Mn2AsO4(OH) (P21/c, sarkinite) by measurement -> density 4.15 g/cm³
MgCO3(H2O)5 (lansfordite, calculated from crystal cell) by measurement -> density 1.73 g/cm³